Laboratory data

Lu (P63/mmc, hcp (A3)) | lab-measured | Poisson's ratio 0.265
Mg | lab-measured | Poisson's ratio 0.306
Cu (polycrystal, pipe material, 294 K) | lab-measured | Poisson's ratio 0.3
Cu (-S12/S11 from single-crystal elastic constants, along [100], 298 K) | lab-measured | Poisson's ratio 0.42